Q: What Vickers hardness has been measured for SiC (ceramic, 1.65 wt% Al additive, hot pressed 1900 C, mixed polytypes)?
A: 25.3 GPa.

Q: What Vickers hardness has been measured for Si3N4?
A: 33.4 GPa.

Q: What Vickers hardness has been measured for SiC0.33O1.33 (amorphous, polymer-derived, pyrolysed at 1000 C, under 1 wt% free carbon)?
A: 8.6 GPa.

Task: give the experimental result for B4C (ceramic, 1273 K).
Answer: Vickers hardness 20 GPa

Q: What Vickers hardness has been measured for KCl (mean of three loads, largest crystal face)?
A: 0.101 GPa.

Task: give the experimental result for Si3N4.
Answer: Vickers hardness 18.5 GPa

Task: give the experimental result for Be.
Answer: Vickers hardness 1.67 GPa

Task: give the experimental result for Si3N4 (P31c, polycrystal, α).
Answer: Vickers hardness 21 GPa

Q: What Vickers hardness has been measured for Ti2GeC (polycrystal, 211 MAX phase, 10 N load, fine-grained)?
A: 5.5 GPa.

Task: give the experimental result for Al2O3 ((0001) face, Meyer hardness, 1.08 HV).
Answer: Vickers hardness 22.032 GPa

Q: What Vickers hardness has been measured for CsCl (Pm-3m, CsCl structure, 298 K)?
A: 0.21 GPa.

Task: give the experimental result for GaAs ((100) face, undoped, load 50 gf, 298 K).
Answer: Vickers hardness 6.9 GPa

Q: What Vickers hardness has been measured for YBa2Cu3O7 (oxygen content 7-x)?
A: 8.7 GPa.

Q: What Vickers hardness has been measured for Si3N4 (α, 298 K)?
A: 40 GPa.

Task: give the experimental result for B4C (ceramic, hot pressed, grain size about 17 um, approximate).
Answer: Vickers hardness 42 GPa

Task: give the experimental result for (ZrO2)0.97(Y2O3)0.03 (ceramic, tetragonal).
Answer: Vickers hardness 13 GPa

Q: What Vickers hardness has been measured for TiB2?
A: 29.4 GPa.

Q: What Vickers hardness has been measured for Al2O3 (ceramic, α, commercial sintered ceramic, 99.7% purity, HV 0.2)?
A: 15.8 GPa.

Task: give the experimental result for GaAs ((111) face, 0.5 N load, 30 s dwell, 298 K).
Answer: Vickers hardness 6.8 GPa

Task: give the experimental result for CaF2 (Fm-3m, fluorite).
Answer: Vickers hardness 1.9 GPa

Q: What Vickers hardness has been measured for Pd (Fm-3m, fcc)?
A: 0.461 GPa.

Q: What Vickers hardness has been measured for TiC0.98 (Fm-3m, B1 (NaCl), prepared by arc melting, 300 K)?
A: 27.7 GPa.

Q: What Vickers hardness has been measured for Y3Al5O12 (Ia-3d, garnet, Nd-doped laser crystal)?
A: 12.6 GPa.

Task: give the experimental result for Mo0.976Si0.018Ti0.006 (Im-3m, bcc, 298 K).
Answer: Vickers hardness 7.76 GPa